| composition | diffusion coefficient [cm²/s], measured |
|---|---|
| Pd (for H, 623 K) | 6.8e-05 |
| Fe (Fm-3m, γ, fully dense, for Fe, 1373 K) | 1.7e-11 |
| CoO (self-diffusion, at 435.7 hPa O2, for Co, 1273 K) | 2.3e-09 |
| Ge (for B, along [100], 1123 K) | 1.3e-16 |
| Ni0.968Fe2.032O4 (spinel, self-diffusion, in air, for Ni, 1593 K) | 5e-11 |
| CoFe2O4 (self-diffusion, for Co, 1353 K) | 2.7e-11 |
| CoS (self-diffusion, metal-deficient Co1-yS, for Co, 993 K) | 7e-07 |
| H1.68MoO3 (for H, 295 K) | 4.8e-06 |